The gap in LiInTe₂ amounts to around 1.5 eV. RuSb₂Te is a semiconductor whose gap is around 1.2 eV.